Experiment gives ZrSi0.9As0.4Te0.7 (tetragonal) a unit cell of a = 3.746 Å, c = 8.549 Å.
Experiments find that LaSc3(BO3)4 (γ) has a unit cell of a = 7.74 Å, b = 9.864 Å, c = 12.066 Å.
Experiments find that WGe2 (α, PbCl2 type, synthesised at high pressure) has a unit cell of a = 6.399 Å, c = 8.544 Å.
Experiments find that Al72.5Ni13.5Co14 (decagonal quasicrystal, type I superstructure, rounded period along tenfold axis, along c) has a unit cell of c = 8 Å.
Experiment gives TiNiAl2 (Fm-3m, G phase, Mg6Cu16Si7 type) a unit cell of a = 11.9 Å.
Experiment gives Cd(OH)2 (powder, γ, monoclinic Im) a unit cell of a = 5.67 Å, b = 10.25 Å, c = 3.41 Å.
Experiments find that NH4HgCl(SCN)2 has a unit cell of a = 7.088 Å, b = 19.986 Å, c = 5.958 Å.
Experiment gives NaBrO3 (gamma-irradiated to 5.11 Mrad) a unit cell of a = 6.707 Å.
Experiment gives KLaSiS4 (monoclinic) a unit cell of c = 8.67 Å.
Experiments find that Sr2FeMoO6 (I4/mmm, 298 K) has a unit cell of a = 5.573 Å, c = 7.908 Å.
Experiments find that Mn5Si2O8(OH)2 (alleghanyite) has a unit cell of b = 4.86 Å, c = 8.3 Å.
Experiments find that Ca2Si (PbCl2 type, Pbnm setting) has a unit cell of a = 9.002 Å, c = 4.799 Å.
Experiment gives TlGaP2O7 (NaFeP2O7 (I) type) a unit cell of a = 7.469 Å, b = 9.822 Å, c = 8.212 Å.
Experiments find that (NH4)2Mg(SO4)2(H2O)6 (Tutton salt) has a unit cell of a = 9.38 Å, b = 12.67 Å, c = 6.22 Å.
Experiments find that Ag3Al (bcc-type, more or less ordered) has a unit cell of a = 3.24 Å.
Experiment gives Zn5(P3O10)2(H2O)17 a unit cell of a = 10.766 Å, b = 10.316 Å, c = 8.525 Å.
Experiment gives Ag2F (P-3m1, CdI2 type (C6)) a unit cell of a = 3.01 Å, c = 5.72 Å.
Experiment gives Th2Zn (body-centred tetragonal) a unit cell of c = 5.64 Å.
Experiment gives Rh2CoSb (tetragonally distorted L2_1, c/a=1.24, 298 K) a unit cell of a = 5.71 Å.
Experiment gives Fe2B (body-centered tetragonal) a unit cell of a = 5.11 Å.
Experiment gives NaMn7O12 (Im-3, CaCu3Mn4O12 type) a unit cell of a = 7.308 Å.
Experiment gives Fe (Im-3m, α, bcc, 1135 K) a unit cell of a = 2.899 Å.
Experiment gives HAl11O17 (P63/mmc, beta alumina, deuterated, exchanged from Ag beta alumina, 823 K) a unit cell of a = 5.622 Å, c = 22.61 Å.
Experiments find that IrSe2 (powder, marcasite-related, Pnam setting) has a unit cell of a = 20.955 Å, b = 5.938 Å, c = 3.743 Å.
Experiments find that Ca5(PO4)3Cl (chlorapatite, monoclinic, pseudohexagonal cell of monoclinic form) has a unit cell of a = 9.634 Å, c = 6.763 Å.
Experiments find that V2O5 (shcherbinaite, orthorhombic) has a unit cell of a = 11.519 Å, b = 3.564 Å, c = 4.373 Å.
Experiment gives PuRh3 (Pm-3m, Cu3Au type) a unit cell of a = 4.009 Å.
Experiment gives TbOOH (monoclinic) a unit cell of a = 6.04 Å, b = 3.69 Å, c = 4.33 Å.
Experiment gives K3As (P63/mmc, Na3As type) a unit cell of a = 5.794 Å.
Experiment gives PuSi2 (β, AlB2 type (pseudo)) a unit cell of a = 3.884 Å, c = 4.082 Å.
Experiments find that VSi2 (hexagonal) has a unit cell of a = 4.571 Å, c = 6.372 Å.
Experiment gives InPr3C (Pm-3m, cubic antiperovskite) a unit cell of a = 5.09 Å.